## Mn2TaO3 (P6/mmm, powder, hexagonal)
Measured results
unit cell: a = 5.321 Å, c = 3.578 Å

## Rb2ZrCl6 (Fm-3m, K2PtCl6 type)
Measured results
unit cell: a = 10.18 Å

## Ba3ZnTa2O9 (ceramic, hexagonal ordered perovskite, sintered 1350 C for 120 h)
Measured results
unit cell: a = 5.779 Å, c = 7.108 Å

## Fe2B (I4/mcm, CuAl2 type)
Measured results
unit cell: a = 5.109 Å, c = 4.25 Å

## Zn2(AsO4)(OH) (paradamite)
Measured results
unit cell: a = 5.638 Å, b = 5.827 Å, c = 6.692 Å

## Mn5N2 (ζ, hexagonal, nitride formed in nitrided Fe-4.22%Mn alloy)
Measured results
unit cell: a = 2.813 Å, c = 4.52 Å

## TiN (fcc)
Measured results
unit cell: a = 4.244 Å

## Mo3Ga (cubic)
Measured results
unit cell: a = 4.932 Å

## CdF2 (cubic)
Measured results
unit cell: a = 5.411 Å

## YFe10.5Mo1.5 (I4/mmm, ThMn12 type)
Measured results
unit cell: a = 8.513 Å, c = 4.783 Å

## NaAl11O17 (β-alumina, hexagonal)
Measured results
unit cell: a = 5.58 Å, c = 22.45 Å

## Ga2Te3 (F-43m, sphalerite type)
Measured results
unit cell: a = 5.887 Å